Cr0.1260Fe0.8740 (polycrystal, α, paramagnetic, for Fe) | measured | diffusion prefactor D0 2.9 cm²/s